- Ni0.8152Mn0.1681Cu0.0167 (for Mn): activation energy of diffusion (measured) 62.7 kcal/mol
- Zn (P63/mmc, hcp, for Zn, 513 to 683 K): activation energy of diffusion (measured) 22.7 kcal/mol